According to lab measurements, EuVO4 (I41/amd, zircon) has a unit cell of a = 7.237 Å, c = 6.367 Å.
In the laboratory, Al7Cu16Lu6 (Fm-3m, powder, Mn23Th6 type) shows a unit cell of a = 12.198 Å.
In the laboratory, ZrCoSi (Co2Si type) shows a unit cell of a = 6.452 Å, b = 3.856 Å, c = 7.17 Å.
In the laboratory, Ca5Si5.5O17H2(H2O)8 (1.4-nm tobermorite, pseudocell, true b is doubled) shows a unit cell of b = 3.67 Å.
According to lab measurements, VB (TaB type) has a unit cell of a = 3.07 Å, c = 2.97 Å.
According to lab measurements, MgCe6Si2S14 (hexagonal) has a unit cell of c = 5.698 Å.
In the laboratory, Pr2Co7B3 (P6/mmm, 298 K) shows a unit cell of a = 5.15 Å, c = 12.75 Å.
According to lab measurements, Bi2Te3 (powder, tellurobismuthite, natural mineral, trace Se) has a unit cell of a = 4.38 Å, c = 30.6 Å.
According to lab measurements, LiBH4 (orthorhombic) has a unit cell of a = 6.8 Å, b = 4.44 Å.
According to lab measurements, Hg2Cl2 (low-temperature monoclinic) has a unit cell of a = 4.437 Å, b = 10.902 Å, c = 4.439 Å.
In the laboratory, Hg2.866SbF6 (monoclinic, pseudo-tetragonal I41/amd cell, ordered Hg chains, 173 K) shows a unit cell of a = 7.655 Å, c = 12.558 Å.
According to lab measurements, K2NaCuF6 (Fm-3m, cubic elpasolite) has a unit cell of a = 8.203 Å.
In the laboratory, PrO2 (Fm-3m, fluorite or antifluorite type) shows a unit cell of a = 5.401 Å.
In the laboratory, Bi3Se2Te (film, nanocrystalline PLD film grown at 250 °C) shows a unit cell of c = 23.2 Å.
According to lab measurements, AgI (F-43m, cubic) has a unit cell of a = 6.47 Å.
In the laboratory, Sb2Te3 (R-3m, powder) shows a unit cell of a = 4.268 Å, c = 30.463 Å.
According to lab measurements, C (Fd-3m, diamond structure, normal conditions) has a unit cell of a = 3.567 Å.
According to lab measurements, HgBa2CuO4 (tetragonal 1201) has a unit cell of a = 3.86 Å, c = 9.5 Å.
In the laboratory, CuTm3.33Pb1.5Se7 (monoclinic) shows a unit cell of a = 13.458 Å, b = 4.056 Å, c = 12.508 Å.
According to lab measurements, U3Si (cubic, 1053 K) has a unit cell of a = 4.346 Å.
According to lab measurements, MnY2S4 (MnY2S4 type) has a unit cell of a = 12.64 Å.
According to lab measurements, Fe3(PO4)2(OH)2(H2O)6 (ferrostrunzite) has a unit cell of a = 10.23 Å, b = 9.77 Å, c = 7.37 Å.
In the laboratory, Y0.6Lu0.4Ba2Cu3O7 (ceramic, oxygen content 7-delta, 298 K) shows a unit cell of a = 3.813 Å, b = 3.881 Å, c = 11.678 Å.
In the laboratory, Zn3(AsO4)2(H2O)8 (koettigite, natural crystal, some Co and Ni for Zn) shows a unit cell of b = 13.34 Å.